Measured properties

Researchers measured Dy (polycrystal) and found that its Curie-Weiss temperature is 160 K.

When TbCu4Al (P6/mmm, CaCu5 type) is measured, the Curie-Weiss temperature is 13 K.

Researchers measured KMnF3 and found that its Curie-Weiss temperature is -238 K.

Researchers measured Ni (fcc) and found that its Curie-Weiss temperature is 649 K.

When Eu1.005O (Eu-rich, metallic, approximate composition) is measured, the Curie-Weiss temperature is 84.3 K.

When NdOs4Sb12 (Im-3, filled skutterudite) is measured, the Curie-Weiss temperature is -43 K.

Researchers measured Ce2NiB10 (Pbam) and found that its Curie-Weiss temperature is -34 K.

When CuSO4(NH3)4(H2O) is measured, the Curie-Weiss temperature is -1.2 K.

When FeF2 (P42/mnm, rutile, Curie-Weiss fit above about 100 K) is measured, the Curie-Weiss temperature is -117 K.

Researchers measured NaNiF3 (Pnma, orthorhombic) and found that its Curie-Weiss temperature is -280 K.

When Tb0.4Y0.6Ni2B2C (along c) is measured, the Curie-Weiss temperature is -42.5 K.

Researchers measured ZnCu3(OH)6Cl2 (printed as magnitude, antiferromagnetic coupling) and found that its Curie-Weiss temperature is -314 K.

Researchers measured HoZnSi (P6/mmm, AlB2 type) and found that its Curie-Weiss temperature is 50 K.

When UNi0.8Fe0.2Al (P-62m, powder, ZrNiAl type, modified Curie-Weiss fit above 50 K) is measured, the Curie-Weiss temperature is -41.5 K.

Researchers measured TbCoO3 (powder, fit above 675 K) and found that its Curie-Weiss temperature is -245 K.

When MnTe2 (Pa-3, pyrite) is measured, the Curie-Weiss temperature is -430 K.

Researchers measured Rb2FeF5 (Pnma, powder) and found that its Curie-Weiss temperature is -125 K.

When NdPdSb (P63/mmc, CaIn2 type) is measured, the Curie-Weiss temperature is 7 K.

When Er5Si4 (orthorhombic) is measured, the Curie-Weiss temperature is 20 K.

When NaMnF4 (powder) is measured, the Curie-Weiss temperature is -19 K.

Researchers measured Ru2MnSb and found that its Curie-Weiss temperature is 91 K.

Researchers measured RbNiBr3 (P63/mmc) and found that its Curie-Weiss temperature is -156 K.

Researchers measured GdPtSn (Fe2P type) and found that its Curie-Weiss temperature is 32 K.

Researchers measured LaCrO3 (orthorhombic distorted perovskite) and found that its Curie-Weiss temperature is -430 K.